- SiC (F-43m, cubic, indirect, optical absorption, 4.2 K): band gap (experimental) 2.39 eV
- Si (approximate): band gap (experimental) 1.11 eV
- PdSe2 (thermal gap): band gap (experimental) 0.4 eV
- CdS (film, electrodeposited n-type film, first of two films, photocurrent spectroscopy): band gap (experimental) 2.48 eV
- Na2Ga2GeS6 (orthorhombic): band gap (experimental) 3.29 eV
- K1.38Mg0.69Sn2.31S6 (hexagonal): band gap (experimental) 2.38 eV
- InP (F-43m, zincblende, direct, 77 K): band gap (experimental) 1.41 eV
- Tl2Ga2SnSe6 (tetragonal): band gap (experimental) 2.15 eV
- CdTe (F-43m, zinc blende): band gap (experimental) 1.6 eV
- BaTiO3 (approximate value): band gap (experimental) 3.05 eV
- Hg0.704Cd0.296Te (n-type, zero-field extrapolation of magneto-optical fan chart, two-photon magnetoabsorption, 7 K): band gap (experimental) 0.22 eV
- CdS: band gap (experimental) 2.6 eV
- BaLi2Al2Si2N6 (P4/ncc, approximate): band gap (experimental) 4.6 eV
- InP (direct, 300 K): band gap (experimental) 1.35 eV
- ZnO (direct, bulk): band gap (experimental) 3.37 eV
- Cu2PbGeS4 (trigonal): band gap (experimental) 1.55 eV
- InSb (300 K): band gap (experimental) 0.18 eV
- NiO (low-temperature data where available): band gap (experimental) 4.3 eV
- ZnO (P63mc, wurtzite): band gap (experimental) 3.18 eV
- InP (F-43m, 5e+15 carriers per cm³, sphalerite, n-type, optical absorption, 77 K): band gap (experimental) 1.41 eV
- BaZnSnS4 (orthorhombic): band gap (experimental) 3.25 eV
- CuGe2P3 (298 K): band gap (experimental) 0.9 eV
- GaAs (F-43m, sphalerite, direct, 300 K): band gap (experimental) 1.42 eV
- Cs3Sb2I9 (P-3m1, 2D layered perovskite): band gap (experimental) 2.05 eV